Laboratory data

## Li12Al12Si12O48 (zeolite A (LTA), pseudocubic subcell, dehydrated)
Experimental results
unit cell: a = 11.96 Å

## In10Sn6S21 (monoclinic)
Experimental results
unit cell: a = 15.566 Å, b = 3.845 Å, c = 27.578 Å